Laboratory data

Co(ClO4)2(H2O)6 (P6/mmm) | measured | unit cell a = 15.61 Å, c = 5.24 Å
Pb(Zr0.52Ti0.48)0.8875Fe0.15O3 (R3m, powder, rhombohedral, nominal composition, hexagonal axes, coexisting with tetragonal phase, 298 K) | measured | unit cell a = 5.737 Å, c = 13.97 Å
Mg0.82Fe0.18Al2(PO4)2(OH)2 (lazulite, P21/n setting, natural mineral, Mg:Fe from analysis of same locality) | measured | unit cell a = 7.14 Å, b = 7.27 Å, c = 7.16 Å
Al2SiO5 (kyanite) | measured | unit cell a = 7.12 Å, b = 7.85 Å, c = 5.57 Å
La2CuO4 (orthorhombic distorted K2NiF4 type) | measured | unit cell c = 13.15 Å
Re3P4 (Fe3Se4 type) | measured | unit cell a = 12.179 Å, b = 3.012 Å, c = 6.042 Å
Be2W (P63/mmc, C14) | measured | unit cell c = 7.24 Å
K0.5CrSe2 (F5_1) | measured | unit cell a = 3.44 Å, c = 24.2 Å